Measured properties

| compound | bond length [Å], measured |
|---|---|
| BaO (Fm-3m, rock-salt, for Ba-O) | 2.761 |